Experimental results

## NbN (film, sputtered in nitrogen, highest value)
Measured results
superconducting temperature: 14.5 K